Pu5Ir3 (I4/mcm, W5Si3 type, approximately stoichiometric) by measurement -> unit cell a = 11.01 Å, c = 5.73 Å
Fe (Fm-3m, γ (fcc)) by measurement -> unit cell a = 3.58 Å
LaOCl (298 K) by measurement -> unit cell a = 4.12 Å, c = 6.88 Å
Nb2N (film, hexagonal, grown on MgO (100) at 1 mTorr) by measurement -> unit cell a = 3.12 Å, c = 4.82 Å
Sb5O7I (4MA (eta)) by measurement -> unit cell a = 6.76 Å, b = 25.46 Å, c = 13.4 Å
Co2ScGa (298 K) by measurement -> unit cell a = 6.17 Å
ZrSi2 (orthorhombic) by measurement -> unit cell a = 3.7 Å
Bi4Ti3O12 (Aurivillius, B1a1) by measurement -> unit cell c = 32.81 Å
Sr(Zn0.5Re0.5)O3 (perovskite type, tetragonal) by measurement -> unit cell a = 7.89 Å, c = 8.01 Å
TlBa2CuO5 (P4/mmm, O5-delta) by measurement -> unit cell a = 3.86 Å
Gd5Si4 (powder, orthorhombic) by measurement -> unit cell a = 7.49 Å, b = 14.75 Å, c = 7.75 Å
NaInSnS4 (hexagonal) by measurement -> unit cell a = 3.73 Å, c = 8.56 Å
YMnO3 (orthorhombic perovskite (high-pressure phase), quenched from high pressure) by measurement -> unit cell b = 5.84 Å
Bi2Ga4O9 (powder, mullite-type) by measurement -> unit cell a = 7.92 Å, b = 8.29 Å, c = 5.89 Å
Pb3Tb(PO4)3 (I-43d, powder, eulytite) by measurement -> unit cell a = 10.29 Å
Pb5(VO4)3Cl (vanadinite) by measurement -> unit cell a = 10.33 Å, c = 7.35 Å
Pt3In (Pm-3m, L1_2) by measurement -> unit cell a = 3.99 Å
TlBa2Ca4Cu5O13 (Tl1245, oxygen-deficient) by measurement -> unit cell a = 3.85 Å, c = 22.25 Å
K0.69Cs5.31Ga2P4 (orthorhombic) by measurement -> unit cell a = 14.86 Å, b = 25.47 Å, c = 9.49 Å
CuGa2 (P4mm, tetragonal) by measurement -> unit cell a = 2.84 Å, c = 5.85 Å
Co(OH)1.5(NO3)0.5 (P-3m1, CdI2 type (C6)) by measurement -> unit cell a = 3.18 Å, c = 6.97 Å
W5Si3 (tetragonal) by measurement -> unit cell c = 4.97 Å
MgMnGeO4 (olivine) by measurement -> unit cell a = 4.98 Å, b = 10.56 Å, c = 6.18 Å
AgCd3 (P63/mmc, A3) by measurement -> unit cell a = 3.07 Å, c = 4.81 Å